Measured properties

[experimental] AgCN (R3m, trigonal): unit cell = a = 6 Å, c = 5.26 Å
[experimental] Ni3Sn2 (room-temperature form, NiAs type): unit cell = a = 4.09 Å
[experimental] La0.67Ca0.33MnO3 (film, pseudocubic, 880 A epitaxial film on (001) perovskite substrate): unit cell = a = 3.85 Å
[experimental] Mn3As2O6: unit cell = a = 13.47 Å, c = 8.74 Å
[experimental] S (polymeric S∞ (catena)): unit cell = a = 13.8 Å, c = 9.25 Å
[experimental] NiSi (MnP type): unit cell = c = 5.66 Å
[experimental] HoPdGa2 (MgCuAl2 type): unit cell = a = 4.37 Å, b = 10.05 Å, c = 6.59 Å
[experimental] PbBi2Nb2O9 (tetragonal perovskite-type subcell): unit cell = a = 3.88 Å